## GaPO4 (α-quartz type, along c)
Measured results
linear thermal expansion coefficient: 4.6 10⁻⁶/K

## La0.6Sr0.4FeO3 (ceramic, perovskite, oxygen-deficient (3-delta), 1023 to 1273 K)
Measured results
linear thermal expansion coefficient: 18.63 10⁻⁶/K

## Al2O3 (ceramic, 99% alumina, 273 to 573 K)
Measured results
linear thermal expansion coefficient: 6.6 10⁻⁶/K

## Si3N4 (ceramic, tool ceramic)
Measured results
linear thermal expansion coefficient: 3.3 10⁻⁶/K

## Ni (polycrystal, 99.9% pure, annealed, 273 to 373 K)
Measured results
linear thermal expansion coefficient: 13.3 10⁻⁶/K

## Hf2Be21 (polycrystal, 300 to 589 K)
Measured results
linear thermal expansion coefficient: 11.7 10⁻⁶/K

## BeO (ceramic, 99.5% BeO ceramic)
Measured results
linear thermal expansion coefficient: 6.4 10⁻⁶/K

## Mg3Al2Si3O12 (pyrope, 298 K)
Measured results
linear thermal expansion coefficient: 8.2 10⁻⁶/K